AgInSnSe₄ is known to have a bandgap of 0.94 eV.

Y₂Rh₃Sn₅ is a metal, with no bandgap.